Experiment gives GdN a Curie temperature of 67.4 K.

Experiments find that Dy0.40Er0.60Al2 has a Curie temperature of 32 K.

Experiments find that Rh2FeSb (tetragonally distorted Heusler) has a Curie temperature of 510 K.

Experiment gives EuFe4Sb12 (filled skutterudite) a Curie temperature of 84 K.

Experiment gives Au2MnAl (Fm-3m, Heusler) a Curie temperature of 252 K.

Experiment gives Rb2AgF4 (layered perovskite) a Curie temperature of 17.5 K.

Experiments find that ZrZn2 (polycrystal, approximate, annealed sputtered material, possible ZrZn3 second phase) has a Curie temperature of 25 K.

Experiments find that SrRuO3 (Pnma, orthorhombic Pbnm) has a Curie temperature of 150 K.